Sr (Fm-3m, fcc, 298 K) by measurement -> standard entropy 55 J/(mol K)
P (red, 298 K) by measurement -> standard entropy 22.9 J/(mol K)
AgBr (cubic, 298 K) by measurement -> standard entropy 107.1 J/(mol K)
NH4VO3 (298 K) by measurement -> standard entropy 141 J/(mol K)
SnBr2 (298 K) by measurement -> standard entropy 149.8 J/(mol K)
Sm2WO6 by measurement -> standard entropy 238 J/(mol K)
Gd2O3 (298.15 K) by measurement -> standard entropy 150.6 J/(mol K)
CoSO4(H2O)7 (monoclinic) by measurement -> standard entropy 406 J/(mol K)